Reported measurements

| formula | Curie temperature [K], experimental |
|---|---|
| Gd2Co17 (P63/mmc, Th2Ni17 type) | 1218 |
| Fe0.75Al0.125Si0.125 (Fm-3m, D03) | 742 |
| TbCo0.6Ni0.4 (approximate, ferromagnetic-like transition) | 90 |
| (Fe0.50Ni0.50)75P16B6Al3 (amorphous) | 482 |